Measured properties

- Y3Al5O12 (garnet): longitudinal speed of sound (experimental) 8.6 km/s
- Zr0.897Y0.206O2.103 (Fm-3m, fluorite, Hill average of single-crystal elastic constants, 298 K): longitudinal speed of sound (experimental) 7.382 km/s
- CaMgSi2O6 (C2/c, diopside, Voigt-Reuss-Hill average, 298 K): longitudinal speed of sound (experimental) 8.06 km/s
- MnF2 (P42/mnm, rutile, isotropic Hill average from single-crystal elastic constants, 298 K): longitudinal speed of sound (experimental) 5.777 km/s
- KAl2(Si3Al)O10(OH)2 (muscovite): longitudinal speed of sound (experimental) 5.78 km/s
- MgO (298 K): longitudinal speed of sound (experimental) 9.71 km/s
- CsI (at about 1 GHz, along [111]): longitudinal speed of sound (experimental) 2.132 km/s
- Mg2SiO4 (Pnma, olivine, Hill average from single-crystal elastic constants, 298 K): longitudinal speed of sound (experimental) 8.569 km/s